Values from experiment

## Cu2NiTiO4 (R-3m, CuFeO2 type)
Experimental results
unit cell: a = 3.01 Å, c = 17.25 Å

## Ba(Sc0.5Os0.5)O3 (Fm-3m, (NH4)3FeF6 type ordered perovskite)
Experimental results
unit cell: a = 8.152 Å

## SmB6O9(OH)3 (R3c)
Experimental results
unit cell: a = 8.434 Å, c = 20.8 Å

## YNi2 (Fd-3m, powder, Laves phase)
Experimental results
unit cell: a = 7.181 Å

## In (I4/mmm, A6, 293 K)
Experimental results
unit cell: a = 4.583 Å, c = 4.941 Å

## Cu2(AsO4)(OH) (olivenite)
Experimental results
unit cell: a = 8.18 Å, b = 8.56 Å

## PuF4 (monoclinic)
Experimental results
unit cell: a = 12.61 Å, b = 10.57 Å, c = 8.28 Å

## Rb0.5(VO)(PO4)(H2O)1.5
Experimental results
unit cell: a = 6.285 Å, b = 6.291 Å, c = 6.849 Å

## BP (cubic)
Experimental results
unit cell: a = 4.54 Å

## Ho2SiO5 (monoclinic, unique axis c setting)
Experimental results
unit cell: c = 6.77 Å

## PrIn3S6 (orthorhombic)
Experimental results
unit cell: a = 3.99 Å, b = 11.78 Å, c = 21.26 Å

## Fe0.428Ni0.572 (powder, 1937 angstrom scale, probably kX units, 288 K)
Experimental results
unit cell: a = 3.569 Å

## WOCl3 (powder, NbOCl3 type, tetragonal cell)
Experimental results
unit cell: a = 10.7 Å, c = 3.8 Å

## Si (boron-doped, 1e20 cm-3)
Experimental results
unit cell: a = 5.426 Å

## Pd8Hg3Se9 (tischendorfite, orthorhombic, synthetic analogue)
Experimental results
unit cell: a = 7.189 Å, b = 16.808 Å, c = 6.476 Å

## RhGe (orthorhombic)
Experimental results
unit cell: a = 5.7 Å, b = 6.48 Å, c = 3.25 Å

## Ni (cubic cell)
Experimental results
unit cell: a = 3.524 Å

## EuC6 (P63/mmc, first-stage intercalation compound, hexagonal)
Experimental results
unit cell: c = 9.745 Å

## SrRuO3 (pseudocubic, pseudocubic cell)
Experimental results
unit cell: a = 3.93 Å

## Tl (Im-3m, β, bcc (A2))
Experimental results
unit cell: a = 3.875 Å

## Mn3Zn0.41Ag0.41N (295 K)
Experimental results
unit cell: a = 3.954 Å

## Hg4SbO3(OH)3 (shakhovite)
Experimental results
unit cell: a = 4.871 Å, b = 15.098 Å, c = 5.433 Å

## La(Mg0.5Ti0.5)O3 (perovskite)
Experimental results
unit cell: a = 3.932 Å

## Ag0.87Nd3GeSe7 (hexagonal)
Experimental results
unit cell: a = 10.621 Å, c = 6.053 Å

## Na15Sn4 (orthorhombic)
Experimental results
unit cell: a = 9.81 Å, b = 22.83 Å, c = 5.57 Å

## Ti5Al11 (I4/mmm, D0_23, ZrAl3 type)
Experimental results
unit cell: a = 3.923 Å

## Cu2Sb (P4/nmm, Cu2Sb type)
Experimental results
unit cell: a = 3.99 Å, c = 6.09 Å

## Mn (Fm-3m, γ, ccp, 1373 K)
Experimental results
unit cell: a = 3.855 Å

## CsInHP3O10 (monoclinic)
Experimental results
unit cell: a = 12.054 Å, b = 8.936 Å, c = 9.432 Å

## B (β-rhombohedral)
Experimental results
unit cell: c = 23.8 Å

## C (hexagonal C-VI)
Experimental results
unit cell: a = 5.33 Å, c = 12.24 Å

## ThO1.6F0.8 (Fm-3m, fluorite, limiting solid solution, approximate composition, interstitial anions)
Experimental results
unit cell: a = 5.663 Å